compound, source, spontaneous polarisation [μC/cm²]
LiH3(SeO3)2 (293 K), measured, 15
"LiNbO3 (R3c, congruent composition, Li/Nb = 0.944)", measured, 71
"Ba6Ti2Nb8O30 (tetragonal tungsten bronze, along c, 298 K)", measured, 22
"Ni3V2O8 (Cmce, approximate maximum, spin-spiral induced)", measured, 0.01